[measured] Ta (sublimation enthalpy to monatomic gas, 298 K): cohesive energy = 8.67 eV per atom
[measured] KCl: cohesive energy = 3.45 eV per atom